Experimental results

By experiment, one obtains for ZnS (polycrystal, at 10000 nm, CVD, multispectral grade) a refractive index of 2.2008.

By experiment, one obtains for BaPd(OH)4(H2O) (orthorhombic, least principal value) a refractive index of 1.65.

By experiment, one obtains for Al2Be2(SiO4)2(OH)2 (P21/c, at 589 nm, euclase, middle principal value) a refractive index of 1.6553.

Measurements on GaAs (at 1500 nm, 300 K) yield a refractive index of 3.381.

By experiment, one obtains for Si (photonic waveguide material) a refractive index of 3.5.

Measurements on CaCO3 (R-3c, at 396.8 nm, calcite (iceland spar), in the basal plane, 293 K) yield a refractive index of 1.6832.

Measurements on NaAlSi3O8 (P-1, at 589 nm, high albite, greatest principal value) yield a refractive index of 1.534.

Measurements on LiF (at 391 nm, 293 K) yield a refractive index of 1.3994.

By experiment, one obtains for Si (at 354 nm, 298 K) a refractive index of 5.61.

By experiment, one obtains for UF3Cl (at 589 nm, monoclinic, middle principal value) a refractive index of 1.745.

Measurements on Ge (mid-infrared, ATR prism, nominal value) yield a refractive index of 4.

Measurements on Ba0.25Sr0.75Nb2O6 (tetragonal (4mm), along c) yield a refractive index of 2.3.

Measurements on Ca2Al2V(SiO4)(Si2O7)O(OH) (P21/m, at 589 nm, mukhinite, least principal value) yield a refractive index of 1.723.

Measurements on NaCl (at 1200 nm, 293 K) yield a refractive index of 1.5302.

By experiment, one obtains for ZnSe (at 620 nm) a refractive index of 2.56.

Measurements on CsNO3 (P31m, at 589 nm, trigonal, along c) yield a refractive index of 1.56.

By experiment, one obtains for CuUO4(H2O)2 (at 589 nm, vandenbrandeite, natural material, least principal value) a refractive index of 1.765.

By experiment, one obtains for Ca2(UO2)(CO3)3(H2O)11 (at 589 nm, liebigite, least principal value) a refractive index of 1.5.

Measurements on CsI (at 315 nm) yield a refractive index of 1.95.

By experiment, one obtains for K2Ni(SO4)2(H2O)6 (at 671 nm, greatest principal value) a refractive index of 1.5022.

Measurements on PbS (at 1900 nm, 298 K) yield a refractive index of 4.2.

By experiment, one obtains for Nb (at 527.6 nm) a refractive index of 2.92.

By experiment, one obtains for Mg3(PO4)2(H2O)8 (P21/c, at 589 nm, bobierrite, greatest principal value) a refractive index of 1.543.

By experiment, one obtains for SiO2 (amorphous, at 632.8 nm, 298 K) a refractive index of 1.458.